Laboratory data

SbCl5 (axial, for Sb-Cl) by measurement -> bond length 2.34 Å
CaCO3 (R-3c, calcite type, for C-O, 298 K) by measurement -> bond length 1.283 Å
Ag2O (for Ag-O) by measurement -> bond length 2.043 Å
K8Os2O2(SO4)6(H2O)4 (P21/c, for Os-Os) by measurement -> bond length 2.446 Å
BaU2O7 (I41/amd, tetragonal, linear uranyl group, for U-O) by measurement -> bond length 1.84 Å
Er4C2I6 (Pnnm, shortest Er-Er distance, for Er-Er, 293 K) by measurement -> bond length 3.305 Å
Cd (P63/mmc, distorted hcp, for Cd-Cd, in the basal plane) by measurement -> bond length 2.973 Å
Al4K12P8 (P-1, in dimeric anions, longer bond, for Al-P) by measurement -> bond length 2.34 Å
Rb2BeF4 (γ, 6-coordinate Rb site, mean, for Rb-F) by measurement -> bond length 2.97 Å
I (within I2 molecule in crystal, for I-I) by measurement -> bond length 2.7 Å
GaAs (zincblende, for Ga-As, 298 K) by measurement -> bond length 2.448 Å
PdSe (Pd(3) site, longer pair, for Pd-Se) by measurement -> bond length 2.413 Å
Y0.4Pr0.6Ba2Cu3O7 (orthorhombic, Ba-O(3) bond, for Ba-O) by measurement -> bond length 2.9649 Å
Bi2Te2S (R-3m, tetradymite, for Bi-Te) by measurement -> bond length 3.12 Å
BaS4(H2O) (S4 ion II, terminal bonds S(1)-S(2) and S(3)-S(4), for S-S) by measurement -> bond length 2.03 Å
Li3AlN2 (Ia-3, fluorite-derived, mean over 4 neighbours, for Al-N) by measurement -> bond length 1.88 Å